Q: What unit cell has been measured for Ca4Y6Si6O24(OH)2 (apatite, hydrothermally synthesized)?
A: a = 9.4 Å, c = 6.81 Å.

Q: What unit cell has been measured for Mg2P4O12 (Cu2P4O12 type cyclotetraphosphate)?
A: a = 11.77 Å, b = 8.29 Å, c = 9.95 Å.

Task: give the experimental result for MnS (F-43m, β (red), zinc blende).
Answer: unit cell a = 5.61 Å

Task: give the experimental result for Cu2O(SeO3) (P213, form I).
Answer: unit cell a = 8.93 Å

Task: give the experimental result for K2Zn(H2P2O7)2(H2O)2.
Answer: unit cell a = 9.9 Å, b = 11.07 Å, c = 13.65 Å

Task: give the experimental result for K3TlF6 (Fd-3).
Answer: unit cell a = 17.86 Å

Task: give the experimental result for TlBa2CaCu2O7 (P4/mmm, tetragonal, oxygen-deficient, O7-delta).
Answer: unit cell a = 3.86 Å, c = 12.75 Å

Task: give the experimental result for Tl3Tm (Pm-3m, ordered Cu3Au type).
Answer: unit cell a = 4.66 Å

Q: What unit cell has been measured for EuB6 (Pm-3m, CaB6 type)?
A: a = 4.19 Å.

Task: give the experimental result for LiAlO2 (I4132, ε).
Answer: unit cell a = 12.65 Å

Q: What unit cell has been measured for Cd(OH)1.75Cl0.25 (CdI2 type)?
A: a = 3.53 Å, c = 5.03 Å.

Task: give the experimental result for CuSn (P63/mmc, NiAs type (B8)).
Answer: unit cell a = 4.2 Å, c = 5.1 Å

Q: What unit cell has been measured for Pr (α, hP4, 298 K)?
A: a = 3.67 Å, c = 11.83 Å.

Q: What unit cell has been measured for Fe (γ (fcc), reported volume of γ-Fe, precipitates in Cu)?
A: a = 3.58 Å.

Q: What unit cell has been measured for Tl2CdNi(NO2)6 (J2_1 or related)?
A: a = 10.39 Å.

Q: What unit cell has been measured for NbSe2 (12-layer hexagonal-cell polytype, Z = 4)?
A: a = 3.44 Å, c = 25.24 Å.

Q: What unit cell has been measured for MgInCu4 (F-43m)?
A: a = 7.06 Å.

Q: What unit cell has been measured for PbBi3Ti2NbO12 (I4/mmm)?
A: a = 3.87 Å, c = 33.52 Å.

Q: What unit cell has been measured for Fe0.96Se (tetragonal β-FeSe)?
A: a = 3.77 Å, c = 5.52 Å.

Task: give the experimental result for AuPb2BiTe2S3 (buckhornite).
Answer: unit cell a = 4.11 Å

Q: What unit cell has been measured for AuGa2 (Fm-3m, fluorite)?
A: a = 6.06 Å.

Task: give the experimental result for MnI2 (hexagonal).
Answer: unit cell a = 4.17 Å, c = 6.83 Å

Q: What unit cell has been measured for Tl4O3 (monoclinic)?
A: c = 7.62 Å.

Task: give the experimental result for Fe (Im-3m, bcc, 298 K).
Answer: unit cell a = 2.87 Å